formula & method & thermal conductivity [W/(m K)] \\
\hline
AlN (oxygen impurity 1e20-5e20 cm-3, 300 K) & experiment & 200 \\
Be (polycrystal, extruded) & experiment & 179 \\
Ni (773 K) & experiment & 62 \\
Nb (99.92% purity, 873 K) & experiment & 59.8 \\
InAs (302 K) & experiment & 25.7 \\
V (Im-3m, bcc, 773 K) & experiment & 36.8 \\
Mo (highest-purity specimen, 1200 K) & experiment & 105 \\
InAs (zincblende, 298 K) & experiment & 26 \\
SiC (ceramic, typical substrate value) & experiment & 270 \\
TlBr0.42I0.58 (KRS-5, nominal composition, 298 K) & experiment & 0.544 \\
BeO (ceramic, 373 K) & experiment & 220 \\
Al2SiO5 (polycrystal, andalusite, 298 K) & experiment & 7.57 \\
Pb (Fm-3m, fcc) & experiment & 33 \\
W (266 to 373 K) & experiment & 167 \\
Si3N4 (ceramic, sintered) & experiment & 12 \\
Mg (293 K) & experiment & 159 \\
Ba8Au16P30 (orthorhombic superstructure of type-I clathrate, total, nearly constant over 40-400 K, 298 K) & experiment & 0.6 \\
W (273 to 373 K) & experiment & 155 \\
C (few-layer graphene, suspended 8-layer graphene, approximate value, in the basal plane, 298 K) & experiment & 600 \\
C (film, diamond, approximate, low-pressure CVD film) & experiment & 1400 \\
TiO2 (polycrystal, sample density 4157 kg/m3, 800 K) & experiment & 3.94 \\
BeO (ceramic, 99.5% BeO co-fired tape, 373 K) & experiment & 201 \\
B (1200 K) & experiment & 5.19 \\
ZrC (298 K) & experiment & 20.6 \\
Si3N4 (ceramic, commercial substrate grade) & experiment & 70 \\
SiC (ceramic, hot pressed, open porosity below 0.5%, 293 to 1373 K) & experiment & 30 \\
Co (100 K) & experiment & 167 \\
ZrB2 (ceramic, hot pressed, grain size 5.5 um, corrected to full density, 298 K) & experiment & 107 \\
Fe (1500 K) & experiment & 32.1 \\
NdB6 (ceramic, total, hot-pressed sample, 298 K) & experiment & 47.3 \\
Nb (298 K) & experiment & 45.2 \\
Sb2Te3 & experiment & 3.2 \\